As measured, Ni55.8Co21.2Cu23.0 (film, electrodeposited, nanocrystalline, grain size about 25 nm) is found to have a nanoindentation hardness of 5.2 GPa.